The conduction band of Na2SrSnS4 lies 3.12 eV above its valence band.

UPt2Sn has a band gap of 0 eV. It is a metal.

CdSnO3 ($E_g$ = 3.0 eV) is a semiconductor.

Ga2GeSnSe6 is a semiconductor whose band gap is around 1.98 eV.